Experimental results

composition, source, formation enthalpy [kcal/mol]
MgF2 (298.15 K), experimental, -268
BaO2, experimental, -144
"Cr2O3 (eskolaite, 298 K)", experimental, -272
"ZnO (hexagonal, 298 K)", experimental, -83